## MnNbO4 (P42/mnm, rutile, 293 K)
Measured results
density: 5.02 g/cm³

## Ta2N
Measured results
density: 15.81 g/cm³